- Pt (100 K): linear thermal expansion coefficient (experimental) 6.8 10⁻⁶/K
- La0.8Sr0.2Ga0.8Mg0.2O3 (ceramic, in air): linear thermal expansion coefficient (experimental) 11.5 10⁻⁶/K
- C (Fd-3m, diamond, 298 K): linear thermal expansion coefficient (experimental) 1 10⁻⁶/K
- Al2O3 (ceramic, 99% alumina, sintered, not fully dense, 298 to 473 K): linear thermal expansion coefficient (experimental) 6.3 10⁻⁶/K
- SiC (P63mc, 6H, along c): linear thermal expansion coefficient (experimental) 4.68 10⁻⁶/K
- As2S3 (amorphous): linear thermal expansion coefficient (experimental) 26 10⁻⁶/K
- Au0.451Ag0.549 (273 to 373 K): linear thermal expansion coefficient (experimental) 16.5 10⁻⁶/K
- (ZrO2)0.98(Y2O3)0.02 (P42/nmc, polycrystal, tetragonal, 298 to 1073 K): linear thermal expansion coefficient (experimental) 10.4 10⁻⁶/K
- Dy (averaged over directions, 100 K): linear thermal expansion coefficient (experimental) 3 10⁻⁶/K
- Al2O3 (R-3c, ceramic, corundum, 99.9% pure, 1-6 um grains, 298 to 1273 K): linear thermal expansion coefficient (experimental) 8.3 10⁻⁶/K
- Si3N4 (hexagonal): linear thermal expansion coefficient (experimental) 2.75 10⁻⁶/K
- ZrB2: linear thermal expansion coefficient (experimental) 8.1 10⁻⁶/K
- RuO2 (in the basal plane, 300 K): linear thermal expansion coefficient (experimental) 7 10⁻⁶/K
- PtCo (273 to 373 K): linear thermal expansion coefficient (experimental) 9.3 10⁻⁶/K
- Al2O3 (R-3c, sapphire, substrate under α-Ga2O3 film, heated from room temperature, along c): linear thermal expansion coefficient (experimental) 8.6 10⁻⁶/K
- Al2O3 (polycrystal, 298 K): linear thermal expansion coefficient (experimental) 5.5 10⁻⁶/K
- KNO3 (273 to 373 K): linear thermal expansion coefficient (experimental) 78 10⁻⁶/K
- LaMnO3 (960 K): linear thermal expansion coefficient (experimental) 10.7 10⁻⁶/K
- NaCl: linear thermal expansion coefficient (experimental) 39.8 10⁻⁶/K
- ZnO (P63mc, wurtzite, along c, 1073 K): linear thermal expansion coefficient (experimental) 4.75 10⁻⁶/K
- CaWO4 (I41/a, scheelite, along c): linear thermal expansion coefficient (experimental) 18.7 10⁻⁶/K
- TiB2 (293 to 2478 K): linear thermal expansion coefficient (experimental) 8.6 10⁻⁶/K
- Ta2O5: linear thermal expansion coefficient (experimental) 0.55 10⁻⁶/K
- (ZrO2)0.92(Y2O3)0.08 (ceramic, 1173 K): linear thermal expansion coefficient (experimental) 10.7 10⁻⁶/K
- ZnSe (cubic): linear thermal expansion coefficient (experimental) 7.8 10⁻⁶/K
- ZnS (hexagonal, along c, 573 to 1173 K): linear thermal expansion coefficient (experimental) 7.2 10⁻⁶/K
- NaTl (400 K): linear thermal expansion coefficient (experimental) 52 10⁻⁶/K
- BaSO4 (barite, along a, 298 K): linear thermal expansion coefficient (experimental) 14.31 10⁻⁶/K
- Al2O3 (R-3c, α): linear thermal expansion coefficient (experimental) 5.7 10⁻⁶/K
- Ta (Im-3m, bcc, 273 to 373 K): linear thermal expansion coefficient (experimental) 6.5 10⁻⁶/K
- TiO1.06 (powder, cubic, quenched from 1000 C, vacancy-containing, 293 to 333 K): linear thermal expansion coefficient (experimental) 8.3 10⁻⁶/K
- Au (273 to 373 K): linear thermal expansion coefficient (experimental) 14.4 10⁻⁶/K